In the laboratory, B4C (at 589 nm, trigonal) shows a reflectance of 29 %.

According to lab measurements, Ag3Mn2Pb4Sb7As4S24 (P21/c, at 548.3 nm, oyonite, Rmax, polarized, in air) has a reflectance of 39 %.

According to lab measurements, Ga (at 436 nm, solid, melted between cover glasses and recrystallised) has a reflectance of 76 %.

According to lab measurements, S (red light) has a reflectance of 11 %.

According to lab measurements, RbF (at 55400 nm, reststrahlen peak maximum, 298 K) has a reflectance of 70 %.

According to lab measurements, ZnS (film, at 200.1 nm, 0.12 um thick vacuum-deposited film on glass, about 6 deg incidence, 298 K) has a reflectance of 31 %.

In the laboratory, Fe (yellow light) shows a reflectance of 56 %.

According to lab measurements, Ni11As8 (P41212, at 650 nm, maucherite, in air, polished section) has a reflectance of 54 %.

According to lab measurements, Ag3AuSe2 (at 420 nm, fischesserite, Rmin, average of two) has a reflectance of 29 %.

According to lab measurements, Cu3AsS4 (at 588 nm, enargite, natural mineral, As partly replaced by Sb, greatest principal value) has a reflectance of 28 %.

In the laboratory, FeAl2O4 (at 589.3 nm, hercynite) shows a reflectance of 8.6 %.

In the laboratory, Cu2O (cuprite, red light) shows a reflectance of 22 %.

According to lab measurements, Au (at 600 nm, native gold, mean of measurements, polished) has a reflectance of 78 %.

In the laboratory, Ta (at 248 nm) shows a reflectance of 42 %.

According to lab measurements, Fe (at 248 nm, from measured n and k) has a reflectance of 43 %.

In the laboratory, Pt (at 600 nm, polished mirror) shows a reflectance of 64 %.

In the laboratory, PtSn (P63/mmc, at 640 nm, niggliite, R1, lower of two polarisations, natural mineral) shows a reflectance of 41 %.

According to lab measurements, Pt (Fm-3m, at 640 nm, fcc, natural mineral, polished section) has a reflectance of 67 %.

According to lab measurements, Ag5SbSe3.56S0.44 (P212121, at 640 nm, selenostephanite, R1 of anisotropic section) has a reflectance of 31 %.

In the laboratory, FeS2 (pyrite, white light, in air, polished section) shows a reflectance of 51 %.

In the laboratory, Al (film, at 600 nm) shows a reflectance of 91 %.

In the laboratory, SiC ((0001) face, at 640 nm, 298 K) shows a reflectance of 20 %.

According to lab measurements, CuS (P63/mmc, covellite, red light, along c) has a reflectance of 22 %.

According to lab measurements, Cu2S (at 470 nm, chalcocite, polished mineral surface, in air) has a reflectance of 36 %.